Values from experiment

SiC (3C) by measurement -> microindentation hardness 3000 kgf/mm²
ThO2 (thorianite, natural mineral, mean value) by measurement -> microindentation hardness 1018 kgf/mm²
Zr3Al2 by measurement -> microindentation hardness 475 kgf/mm²
WC by measurement -> microindentation hardness 2400 kgf/mm²